Experimental results

## Na2SO4(H2O)10 (P21/c, 298 K)
Lab-measured results
heat capacity: 575.7 J/(mol K)

## Fe2O3 (298 K)
Lab-measured results
heat capacity: 103.85 J/(mol K)

## ZnO (298 K)
Lab-measured results
heat capacity: 41.06 J/(mol K)

## W (mean over the range, 273 to 373 K)
Lab-measured results
heat capacity: 23.9 J/(mol K)